MnSiO3 | measured | melting point 1270 °C
ZrC (Fm-3m, NaCl type) | measured | melting point 3570 °C
RbN3 (tetragonal) | measured | melting point 317 °C
Cs2FeCl4 | measured | melting point 556 °C
Mg2Si (cubic) | measured | melting point 1080 °C
Sc2S3 (at 0.01 mm Hg) | measured | melting point 1780 °C
NaCrSi2O6 (C2/c, ureyite, incongruent, to Cr2O3 and liquid, approximate) | measured | melting point 1150 °C
HNO3(H2O)3 (solid) | measured | melting point -18 °C